{"formula": "ZnAl2S4 (Fd-3m, α, spinel)", "source": "measured", "unit cell": "a = 9.988 Å"}
{"formula": "La2CuO4 (orthorhombic, distorted K2NiF4 type, reported as Abma, a < b)", "source": "measured", "unit cell": "a = 5.363 Å"}
{"formula": "Li0.04Mn0.96Te0.85Se0.15 (P63/mmc, NiAs type)", "source": "measured", "unit cell": "a = 4.099 Å, c = 6.66 Å"}
{"formula": "PrOF (cubic fluorite-like)", "source": "measured", "unit cell": "a = 5.644 Å"}
{"formula": "NdOF (Fm-3m, cubic fluorite, slight fluorine excess)", "source": "measured", "unit cell": "a = 5.595 Å"}
{"formula": "Ba3La2(CO3)5F2", "source": "measured", "unit cell": "a = 21.472 Å, b = 5.098 Å, c = 13.325 Å"}
{"formula": "TiTe2 (monolayer, 1T, MBE film on bilayer graphene/SiC(0001))", "source": "measured", "unit cell": "a = 3.78 Å"}
{"formula": "Ba(Ba0.5Os0.5)O3 (tetragonal)", "source": "measured", "unit cell": "a = 8.66 Å, c = 8.34 Å"}
{"formula": "Ag3Sb (dyscrasite)", "source": "measured", "unit cell": "a = 2.996 Å, b = 5.236 Å, c = 4.83 Å"}
{"formula": "Sn24As19.3I8 (type I clathrate)", "source": "measured", "unit cell": "a = 22.179 Å"}
{"formula": "NdTl(PO3)4 (type IV)", "source": "measured", "unit cell": "a = 10.44 Å, c = 11.007 Å"}
{"formula": "Sc1.95Gd0.05Mo3O12 (powder, orthorhombic Sc2Mo3O12 type)", "source": "measured", "unit cell": "a = 13.264 Å, b = 9.553 Å, c = 9.646 Å"}
{"formula": "La2Ti2O7 (monoclinic layered perovskite)", "source": "measured", "unit cell": "a = 7.811 Å, b = 5.547 Å, c = 13.018 Å"}
{"formula": "Ho7FeI12 (R-3, 293 K)", "source": "measured", "unit cell": "a = 15.297 Å, c = 10.625 Å"}
{"formula": "ThCu2 (P6/mmm, AlB2 type)", "source": "measured", "unit cell": "a = 4.37 Å, c = 3.45 Å"}
{"formula": "PaCl4 (tetragonal)", "source": "measured", "unit cell": "a = 8.377 Å, c = 7.482 Å"}